Laboratory data

In the laboratory, NiSeO4(H2O)6 (at 589 nm, mean of ordinary and extraordinary indices) shows a refractive index of 1.5.
According to lab measurements, Na0.25Ca0.75Al1.75Si2.25O8 (at 589 nm, bytownite (plagioclase), natural mineral, minor K and Fe, least principal value) has a refractive index of 1.6.